Reported measurements

By experiment, one obtains for Mg2SiO4 (forsterite, 1700 K) an elastic constant C22 of 155.6 GPa.

By experiment, one obtains for MgSiO3 (perovskite) an elastic constant C22 of 537 GPa.